Experimental results

composition & method & Young's modulus [GPa] \\
\hline
Pd & experiment & 125 \\
Si ((100) face, undoped, indentation modulus on (100)) & experiment & 165 \\
C (polycrystal, diamond, isotropic aggregate, averaged from measured single-crystal elastic constants, 300 K) & experiment & 1141 \\
SiC (ceramic, sintered and HIP-densified, 98% SiC, zero porosity) & experiment & 430 \\